Values from experiment

Measurements on BaSO4 yield a volume thermal expansion coefficient of 58 10⁻⁶/K.

Measurements on Yb2(WO4)3 (orthorhombic, 473 to 1073 K) yield a volume thermal expansion coefficient of -19.14 10⁻⁶/K.

Measurements on KNiF3 (Pm-3m, cubic perovskite, 298 K) yield a volume thermal expansion coefficient of 47.93 10⁻⁶/K.

Measurements on Sn (I41/amd, β (white tin, tetragonal), 273 K) yield a volume thermal expansion coefficient of 59.8 10⁻⁶/K.

By experiment, one obtains for Fe2O3 (hematite, 298 K) a volume thermal expansion coefficient of 32.9 10⁻⁶/K.

Measurements on Fe (300 K) yield a volume thermal expansion coefficient of 35.1 10⁻⁶/K.

By experiment, one obtains for SbI3 (78 to 194 K) a volume thermal expansion coefficient of 150 10⁻⁶/K.

Measurements on LiCl (89 to 194 K) yield a volume thermal expansion coefficient of 100 10⁻⁶/K.

By experiment, one obtains for Mg2SiO4 (Fd-3m, ringwoodite, anhydrous, 298 K) a volume thermal expansion coefficient of 25.7 10⁻⁶/K.

Measurements on SnO2 (P42/mnm, cassiterite) yield a volume thermal expansion coefficient of 13.89 10⁻⁶/K.

Measurements on MgSiO3 (enstatite) yield a volume thermal expansion coefficient of 23 10⁻⁶/K.

By experiment, one obtains for Mg2TiO4 (Fd-3m, powder, qandilite, 25 C term of polynomial fit to lattice parameters over 25-890 C, 298 K) a volume thermal expansion coefficient of 25 10⁻⁶/K.

Measurements on H2O (ice, 253 to 272 K) yield a volume thermal expansion coefficient of 150 10⁻⁶/K.

By experiment, one obtains for Na3KAl4Si4O16 (nepheline, 673 K) a volume thermal expansion coefficient of 53 10⁻⁶/K.

Measurements on Te yield a volume thermal expansion coefficient of 53 10⁻⁶/K.

Measurements on KCl (650 K) yield a volume thermal expansion coefficient of 142 10⁻⁶/K.